Experimental results

compound, source, diffusion prefactor D0 [cm²/s]
"Hf (α, for O, 773 to 2073 K)", experimental, 0.66
"ZnSb (for Sn, 588 to 673 K)", experimental, 3.2e-09
Ta (for N), experimental, 0.012
"Zr (polycrystal, β, for C, 1143 to 1523 K)", experimental, 0.089
"Fe (α, paramagnetic range, for Fe)", experimental, 1.9
"Pt (Fm-3m, fcc, for Pt)", experimental, 0.22
Si (for B), experimental, 5.1
"Nb (for N, 773 to 873 K)", experimental, 0.00081